Experimental results

compound	thermal conductivity (experimental) [W/(m K)]
Ti (P63/mmc, polycrystal, alpha (hcp), commercial purity, 873 K)	16
Al2O3 (ceramic, electronic packaging substrate material)	19.7
SiC (ceramic)	126
CaF2	9.62
BiCuSeO (P4/nmm, total, undoped, 298 K)	0.9
Cu (5N purity, RRR about 2000, 293 K)	394
Ti (high-purity grade, 423 K)	19.7
Er (along c, 80 K)	12